- CdS (for Cu): diffusion prefactor D0 (experimental) 0.0016 cm²/s
- Si (for Sb, 1463 to 1671 K): diffusion prefactor D0 (experimental) 12.9 cm²/s
- Fe (polycrystal, α, paramagnetic, for Co, 1103 to 1161 K): diffusion prefactor D0 (experimental) 9.5 cm²/s
- NaCl (for Cl, 793 to 1013 K): diffusion prefactor D0 (experimental) 56 cm²/s
- Be (for Cu, along a, 973 to 1273 K): diffusion prefactor D0 (experimental) 0.416 cm²/s
- Ni (fcc, for D, 220 to 1273 K): diffusion prefactor D0 (experimental) 0.0042 cm²/s
- Cu (Fm-3m, fcc, for Cu): diffusion prefactor D0 (experimental) 0.31 cm²/s
- KBr (powder, for Tl, 433 to 449 K): diffusion prefactor D0 (experimental) 0.00195 cm²/s
- Si (intrinsic, neutral plus positive vacancy terms, for In): diffusion prefactor D0 (experimental) 269 cm²/s
- Ni (polycrystal, for Fe, 1223 to 1643 K): diffusion prefactor D0 (experimental) 0.22 cm²/s
- ZrN0.95 (Fm-3m, polycrystal, rock-salt, for C, 2303 to 2963 K): diffusion prefactor D0 (experimental) 0.0016 cm²/s
- Cu (for Be, 973 to 1348 K): diffusion prefactor D0 (experimental) 0.66 cm²/s
- Si (singly negative vacancy component, for P): diffusion prefactor D0 (experimental) 4.44 cm²/s
- Cu0.714Ni0.286 (polycrystal, for Zn, 1143 to 1353 K): diffusion prefactor D0 (experimental) 1.37 cm²/s
- Ni0.53Sb0.47 (polycrystal, γ, for Ni, 860 to 1373 K): diffusion prefactor D0 (experimental) 0.051 cm²/s
- Si (approximate, neglects concentration effects, for As): diffusion prefactor D0 (experimental) 17.7 cm²/s